Measured properties

Fe2O3 (R-3c, α, corundum) | experimental | Néel temperature 963 K